Q: What superconducting temperature has been measured for CaIrSi3 (BaNiSn3 type)?
A: 3.6 K.

Task: give the experimental result for CdHg (body-centred tetragonal).
Answer: superconducting temperature 1.77 K

Q: What superconducting temperature has been measured for Ba2YCu3O7 (polycrystal, orthorhombic, diamagnetic onset)?
A: 93 K.

Task: give the experimental result for Ir2Ga9 (distorted Co2Al9 type).
Answer: superconducting temperature 2.2 K

Task: give the experimental result for BiCe0.2F0.5La0.2Nd0.2Pr0.2S2Sm0.2O0.5 (P4/nmm).
Answer: superconducting temperature 3.8 K

Q: What superconducting temperature has been measured for Nd1.86Ce0.14CuO3.97?
A: 19.6 K.

Task: give the experimental result for DyBa2Cu3O7 (ceramic, zero resistance, oxygen content given only as O(9-y)).
Answer: superconducting temperature 90 K

Task: give the experimental result for YBa2Cu3O7 (oxygen content 6+z with z about 1).
Answer: superconducting temperature 92 K

Q: What superconducting temperature has been measured for Al5Nb44Ti35V5Zr11 (Im-3m, bcc)?
A: 6.75 K.

Q: What superconducting temperature has been measured for Os3Th7 (D10_2)?
A: 1.51 K.

Q: What superconducting temperature has been measured for Tl2Ba2Ca2Cu3O10 (fully oxygenated at ~350 C)?
A: 116 K.

Task: give the experimental result for (Yb0.95Ca0.05)Ba2Cu4O8 (Cmmm, 124, maximum Tc).
Answer: superconducting temperature 85 K

Task: give the experimental result for La0.9Eu0.9Sr0.2CuO4 (ceramic, T*, onset, annealed in 400 atm oxygen, nominal composition).
Answer: superconducting temperature 21.8 K

Task: give the experimental result for TmBa2Cu3O6.95 (orthorhombic 123, approximate, value for the 123 family).
Answer: superconducting temperature 90 K

Task: give the experimental result for La1.45Nd0.4Sr0.15CuO4 (onset, oxygen content 4-y).
Answer: superconducting temperature 30 K

Q: What superconducting temperature has been measured for Hg (solid)?
A: 4.18 K.

Q: What superconducting temperature has been measured for Y1.2Mo6S8 (R-3, Chevrel phase)?
A: 2.3 K.

Q: What superconducting temperature has been measured for YBa2Cu3O7 (orthorhombic, maximum Tc of the compound)?
A: 92 K.

Q: What superconducting temperature has been measured for Ti0.9Nb0.1 (nominal composition)?
A: 5 K.

Task: give the experimental result for LaBa2Cu3O7 (onset, restricted synthesis conditions, nominal oxygen content 7-delta).
Answer: superconducting temperature 95 K

Q: What superconducting temperature has been measured for LaB6 (powder, high-purity)?
A: 0.1 K.

Task: give the experimental result for YBa2Cu2.8Fe0.2O6.87 (polycrystal).
Answer: superconducting temperature 34 K

Q: What superconducting temperature has been measured for Rh0.12Ti0.88 (cubic)?
A: 4 K.

Q: What superconducting temperature has been measured for TlGdSrCaCuO6?
A: 30 K.

Task: give the experimental result for Si2Th (I41/amd, ThSi2 type (tI12)).
Answer: superconducting temperature 3.2 K

Q: What superconducting temperature has been measured for UBe13 (in 1 kOe magnetic field)?
A: 0.854 K.

Task: give the experimental result for TlBa2Ca4Cu5O12.5 (nominal composition).
Answer: superconducting temperature 117 K

Q: What superconducting temperature has been measured for Ti0.75Nb0.25?
A: 6.5 K.

Q: What superconducting temperature has been measured for ErMo6Se8 (hR15 (Mo6PbS8 type))?
A: 6.2 K.

Task: give the experimental result for Nb0.335V0.335Hf0.11Zr0.11Ti0.11 (Im-3m, bcc).
Answer: superconducting temperature 7.2 K

Q: What superconducting temperature has been measured for YBa2Cu4O8 (Cmmm, orthorhombic Y124)?
A: 81 K.

Task: give the experimental result for Ca2Al3Si4.
Answer: superconducting temperature 6.4 K